{"formula": "HfO2 (film, ion-beam sputtered, 150 nm on fused silica)", "source": "measured", "nanoindentation hardness [GPa]": 11}
{"formula": "CrN (film, arc ion plated, 45% N2, N-deficient (42.6 at% N))", "source": "measured", "nanoindentation hardness [GPa]": 18}
{"formula": "ZnO (P63mc, wurtzite, approximate; bulk, a-axis oriented, 50 nm plastic depth, along a)", "source": "measured", "nanoindentation hardness [GPa]": 2}
{"formula": "Ti", "source": "measured", "nanoindentation hardness [GPa]": 4.1}
{"formula": "Ni (film, nanocrystalline coating on Al foam, 2 mN load, mean of four positions, line at 45 or 60 deg to interface)", "source": "measured", "nanoindentation hardness [GPa]": 4.3}
{"formula": "W (film, homogeneous film of the individual layer material)", "source": "measured", "nanoindentation hardness [GPa]": 7}
{"formula": "Bi2O3 (P-421c, film, β (tetragonal), 490 nm film on fused quartz, (021) oriented)", "source": "measured", "nanoindentation hardness [GPa]": 5}
{"formula": "BN (film, cubic, 700 nm film, 135 nm indent depth)", "source": "measured", "nanoindentation hardness [GPa]": 57}